According to lab measurements, NH4CuCl3 has a unit cell of a = 4.003 Å, b = 14.187 Å, c = 8.978 Å.